Values from experiment

- RbMnF3 (Pm-3m, cubic perovskite, LO mode, B-F stretching): highest zone-centre phonon (experimental) 435 cm⁻¹
- MgF2 (P42/mnm, rutile, A2u LO mode): highest zone-centre phonon (experimental) 625 cm⁻¹
- Mg(OH)2 (P-3m1, brucite, A2u O-H stretch, IR-active): highest zone-centre phonon (experimental) 3698 cm⁻¹
- GaAs (F-43m, zincblende, LO mode): highest zone-centre phonon (experimental) 292 cm⁻¹
- SbSI (paraelectric, LO mode, E perpendicular to c, 298 K): highest zone-centre phonon (experimental) 332 cm⁻¹
- FeF2 (P42/mnm, rutile, Eu LO): highest zone-centre phonon (experimental) 530 cm⁻¹
- K2TeCl6 (Raman-active A1g Te-Cl stretch): highest zone-centre phonon (experimental) 301 cm⁻¹